Experimental results

Experiments find that (Zr0.8Sn0.2)TiO4 (ceramic, at 6.5 GHz, 0.2 wt% MgO added) has a static permittivity of 36.7.